Measured properties

By experiment, one obtains for GeTe (R3m, rhombohedral, short bond of three short and three long, for Ge-Te) a bond length of 2.843 Å.

By experiment, one obtains for Sb2Se3 (stibnite type, shortest of several inequivalent bonds, for Sb-Se) a bond length of 2.576 Å.

By experiment, one obtains for AlMg3Pt2 (Fd-3m, ordered NiTi2 type, for Pt-Pt) a bond length of 2.984 Å.

By experiment, one obtains for Ru(NO)(OH)(NH3)4Cl2 (within nitrosyl ligand, for N-O) a bond length of 1.14 Å.

By experiment, one obtains for Sb (α, hR2, for Sb-Sb, 298 K) a bond length of 2.908 Å.

By experiment, one obtains for BeCl2 (Ibam, for Be-Cl) a bond length of 2.017 Å.

By experiment, one obtains for YBa2Cu3O6.45 (Pmmm, orthorhombic, Ba-O(1) bond, for Ba-O) a bond length of 2.752 Å.

By experiment, one obtains for MnCO3 (R-3c, calcite type, for C-O) a bond length of 1.287 Å.

Measurements on Ce3B2N4 (Immm, powder, for B-N) yield a bond length of 1.46 Å.

Measurements on BN (cubic, for B-N) yield a bond length of 1.56 Å.

By experiment, one obtains for CdGeP2 (crystalline, for Cd-P) a bond length of 2.55 Å.

By experiment, one obtains for InVO4 (orthorhombic, for In-O) a bond length of 2.162 Å.

By experiment, one obtains for EuP5O14 (P21/c, monoclinic I, mean over coordination polyhedron, for Eu-O) a bond length of 2.411 Å.

Measurements on CaTe (for Ca-Te) yield a bond length of 3.179 Å.

By experiment, one obtains for Mn7SbAsO12 (Imma, manganostibite, Mn(1) site, shortest, for Mn-O) a bond length of 2.016 Å.

By experiment, one obtains for YBa2Cu3O6 (Cu(1)-O(1) bond, for Cu-O) a bond length of 1.786 Å.